Measured properties

Task: give the experimental result for SnI2 (C2/m, 298.15 K).
Answer: standard entropy 168.5 J/(mol K)

Task: give the experimental result for Na0.679WO3.
Answer: standard entropy 95.27 J/(mol K)

Task: give the experimental result for AlPO4(H2O)2 (variscite, 298 K).
Answer: standard entropy 134.5 J/(mol K)

Task: give the experimental result for AgCl (298 K).
Answer: standard entropy 96.1 J/(mol K)

Q: What standard entropy has been measured for Na2SO4 (α, orthorhombic, 298 K)?
A: 149.5 J/(mol K).

Task: give the experimental result for V2O3 (298 K).
Answer: standard entropy 98.12 J/(mol K)

Q: What standard entropy has been measured for CaCO3 (calcite, 298 K)?
A: 92.88 J/(mol K).

Task: give the experimental result for GeS2 (298 K).
Answer: standard entropy 87.4 J/(mol K)

Q: What standard entropy has been measured for SiC (298 K)?
A: 17 J/(mol K).

Q: What standard entropy has been measured for Be(OH)2 (298 K)?
A: 45.2 J/(mol K).

Q: What standard entropy has been measured for Fe (298 K)?
A: 27.15 J/(mol K).

Task: give the experimental result for P (black, 298 K).
Answer: standard entropy 22.8 J/(mol K)